For MnTa3S6, the band gap is zero. How wide is the band gap in BaMnSnS4? It's 1.9 eV. What is the band gap of Mn3B4? It has none, as it is a metal. Another example is Cu2MnSnSe4, with a band gap of 0.88 eV.